The energy gap is 0 eV for Al2Lu and 0 eV for V5Al8.